## Sb (polycrystal, cast electrolytic, 273 K)
Measured results
thermal conductivity: 22.5 W/(m K)

## Al2O3 (ceramic, 1273 K)
Measured results
thermal conductivity: 7 W/(m K)

## CsI (cubic, 300 K)
Measured results
thermal conductivity: 1.05 W/(m K)

## SiC (ceramic, β, cubic, CVD material, 1600 K)
Measured results
thermal conductivity: 34.6 W/(m K)